composition	thermal conductivity (measured) [W/(m K)]
Ta (Im-3m, bcc, 773 K)	66.6